By experiment, one obtains for Ho (hexagonal) a density of 8.7947 g/cm³. By experiment, one obtains for WS2 a density of 7.4 g/cm³. By experiment, one obtains for MgCaSiO4 (monticellite, natural mineral, specific gravity) a density of 3.2 g/cm³. Measurements on PbZn2(AsO4)2(H2O)2 (helmutwinklerite) yield a density of 5.3 g/cm³. Measurements on Cu (extrapolated to 0 K, 0 K) yield a density of 9.018 g/cm³. Measurements on MgFe2O4 (spinel, X-ray density) yield a density of 4.52 g/cm³. By experiment, one obtains for Pb5Sb8S17 (C2/c, plagionite, calculated from unit cell) a density of 5.57 g/cm³. Measurements on KInGeSe4 (monoclinic, calculated from X-ray cell) yield a density of 4.239 g/cm³. Measurements on Al2Ni4B2O10 (Pbam, X-ray density) yield a density of 4.65 g/cm³. By experiment, one obtains for Pd (initial density of shock-wave sample) a density of 12 g/cm³. By experiment, one obtains for SiO2 (quartz, specific gravity, natural gem quartz) a density of 2.65 g/cm³. By experiment, one obtains for Os2Ge3 (Pbcn, orthorhombic, Ru2Si3 type) a density of 12.82 g/cm³. By experiment, one obtains for CdCO3 (otavite) a density of 5 g/cm³. By experiment, one obtains for Ca4Mn6(AsO4)4(OH)8(H2O)18 (wallkilldellite, hexagonal, measured specific gravity) a density of 2.85 g/cm³. By experiment, one obtains for I2 (78 K) a density of 5.15 g/cm³. Measurements on CaAl2Si2O8 (anorthite, 298 K) yield a density of 2.76 g/cm³. By experiment, one obtains for Pt (initial density of shock-compression samples) a density of 21.42 g/cm³. Measurements on NiAs (niccolite, average for natural mineral samples) yield a density of 7.5 g/cm³. By experiment, one obtains for Mg2SiO4 (Fd-3m, ringwoodite (γ, spinel)) a density of 3.55 g/cm³. Measurements on PbS (Fm-3m, galena, specific gravity of mineral) yield a density of 7.5 g/cm³. Measurements on Y3Al5O12 (garnet, Nd-doped) yield a density of 4.55 g/cm³. Measurements on Eu (298 K) yield a density of 5.253 g/cm³. By experiment, one obtains for Mg0.8Fe0.2O (magnesiowüstite) a density of 4.07 g/cm³. By experiment, one obtains for (NH4)2PdCl6 (cubic, 298 K) a density of 2.418 g/cm³. Measurements on Nb2AlC yield a density of 6.5 g/cm³. Measurements on Ba0.9La0.1TiO3.05 (powder, perovskite, La-doped, cation-deficient) yield a density of 5.97 g/cm³. By experiment, one obtains for TbBr3 (C2/m, monoclinic) a density of 4.6 g/cm³. By experiment, one obtains for K2SeO4 a density of 3.066 g/cm³. Measurements on MgScBO4 (Pnma, warwickite) yield a density of 3.325 g/cm³. Measurements on Ho (hcp) yield a density of 8.8 g/cm³. Measurements on Ca(UO2)4(AsO4)2(OH)4(H2O)6 (arsenuranylite) yield a density of 4.25 g/cm³. By experiment, one obtains for Ni0.8Cu0.2Fe2O4 (Fd-3m, powder, cubic spinel) a density of 5.39 g/cm³.